Experimental results

| compound | refractive index, lab-measured |
|---|---|
| K2Cr2O7 (at 589 nm, lopezite, least principal value) | 1.7 |